Measured properties

Q: What refractive index has been measured for Sb2O3 (film, at 366 nm)?
A: 2.2.

Q: What refractive index has been measured for NaAl(WO4)2 (at 589 nm, greatest principal value)?
A: 1.702.